Laboratory data

- B6O (R-3m, powder, B4C type, calculated from cell for B12O2): density (lab-measured) 2.6 g/cm³
- MgCO3(H2O)5 (lansfordite, specific gravity): density (lab-measured) 1.7 g/cm³
- Co(NH3)6CuCl4.76 (Fd-3c): density (lab-measured) 2 g/cm³
- (NH4)2Mn(SO4)2(H2O)6 (monoclinic, 291 K): density (lab-measured) 1.8 g/cm³